Experimental results

By experiment, one obtains for Cs2VCl6 (for V) an effective paramagnetic moment of 1.8 μB.
Measurements on YBa2Cu3O6.34 (polycrystal, tetragonal, fit includes temperature-independent susceptibility, for Cu) yield an effective paramagnetic moment of 0.37 μB.
Measurements on MnBr2(H2O)4 (monoclinic, for Mn) yield an effective paramagnetic moment of 5.9 μB.
Measurements on PrIr2Zn20 (Fd-3m, CeCr2Al20 type, Curie-Weiss fit, for Pr) yield an effective paramagnetic moment of 3.5 μB.
Measurements on Ba2TbBiO6 (polycrystal, monoclinic double perovskite, citrate pyrolysis sample, for Tb) yield an effective paramagnetic moment of 8.9 μB.
By experiment, one obtains for DyAlGa (P6/mmm, AlB2 type, for Dy) an effective paramagnetic moment of 11 μB.
By experiment, one obtains for Co0.17Zn0.83Al2O4 (Fd-3m, spinel, for Co) an effective paramagnetic moment of 4.1 μB.
Measurements on PrAlO3 (powder, Curie-Weiss fit above 325 K, for Pr) yield an effective paramagnetic moment of 3.8 μB.
Measurements on Cs2CoCl4 (high spin, for Co, 80 K) yield an effective paramagnetic moment of 4.5 μB.
By experiment, one obtains for Ti6O11 (per Ti atom, Curie-Weiss fit with temperature-independent term, above the transition up to 500 K, for Ti) an effective paramagnetic moment of 0.48 μB.
By experiment, one obtains for CoS2 (Pa-3, pyrite, for Co) an effective paramagnetic moment of 1.9 μB.
By experiment, one obtains for RbNiCl3 (for Ni) an effective paramagnetic moment of 3.3 μB.
By experiment, one obtains for CeRh0.25Pd0.75Sn (P-62m, polycrystal, ZrNiAl type, preferentially oriented grains, fit above 100 K, for Ce, along c) an effective paramagnetic moment of 2.5 μB.
Measurements on CoCl2(NH3)2 (β, for Co) yield an effective paramagnetic moment of 5.4 μB.
Measurements on Ge0.97Mn0.03Te (for Mn) yield an effective paramagnetic moment of 4.9 μB.
Measurements on MnGeO3 (R-3, ilmenite, fit below 300 K, for Mn) yield an effective paramagnetic moment of 6 μB.
By experiment, one obtains for UAl0.4Ni4.6 (F-43m, UNi5 type, for U) an effective paramagnetic moment of 3.4 μB.
Measurements on PuAl2 (Fd-3m, cubic Laves phase (MgCu2 type), modified Curie-Weiss fit, bare value before renormalisation, for Pu) yield an effective paramagnetic moment of 1 μB.
Measurements on Gd2IC (for Gd) yield an effective paramagnetic moment of 7.6 μB.
By experiment, one obtains for FeBr2 (Curie-Weiss fit, for Fe) an effective paramagnetic moment of 5.6 μB.
Measurements on UN (Fm-3m, NaCl type, for U) yield an effective paramagnetic moment of 2.7 μB.
By experiment, one obtains for MnMoO4 (Curie-Weiss fit above 30 K, for Mn) an effective paramagnetic moment of 5.3 μB.
By experiment, one obtains for CsMg0.92Mn0.08Br3 (for Mn) an effective paramagnetic moment of 6.2 μB.
Measurements on TbOCl (P4/nmm, for Tb) yield an effective paramagnetic moment of 9.8 μB.